Values from experiment

When In (298 K) is measured, the standard entropy is 58.2 J/(mol K).

Researchers measured Mn3C (orthorhombic, 298 K) and found that its standard entropy is 99 J/(mol K).

When CdGeAs2 is measured, the standard entropy is 164.1 J/(mol K).

Researchers measured Bi (298 K) and found that its standard entropy is 57 J/(mol K).

Researchers measured FeSO4 (298 K) and found that its standard entropy is 120.96 J/(mol K).

When Ta5Si3 (298 K) is measured, the standard entropy is 280.75 J/(mol K).

When CuSO4 (298 K) is measured, the standard entropy is 108.78 J/(mol K).

Researchers measured Te2Br (298 K) and found that its standard entropy is 148 J/(mol K).

When Y (α, 298 K) is measured, the standard entropy is 44.4 J/(mol K).

Researchers measured ZnP2 (tetragonal, 298 K) and found that its standard entropy is 60.2 J/(mol K).

When NaCl (298.15 K) is measured, the standard entropy is 72.8 J/(mol K).

Researchers measured Mn2B (tetragonal, 298 K) and found that its standard entropy is 66.4 J/(mol K).

Researchers measured GeSe2 (298.15 K) and found that its standard entropy is 112.6 J/(mol K).

When PbO (red, 298 K) is measured, the standard entropy is 65.24 J/(mol K).

Researchers measured CaMg(CO3)2 (R-3, dolomite, 298 K) and found that its standard entropy is 155.18 J/(mol K).

When HgSO4 (298.15 K) is measured, the standard entropy is 140.1 J/(mol K).